CaSO4 (orthorhombic, 298 K) by measurement -> elastic constant C12 16 GPa
Ga2O3 (β, 298 K) by measurement -> elastic constant C12 130 GPa
SiO2 (α-quartz, approximately constant field) by measurement -> elastic constant C12 6.7 GPa
MgCd3 (P63/mmc) by measurement -> elastic constant C12 37 GPa
Cr (adiabatic, 77 K) by measurement -> elastic constant C12 90 GPa
SiO2 (α-quartz, isothermal, constant field, 298 K) by measurement -> elastic constant C12 6.7 GPa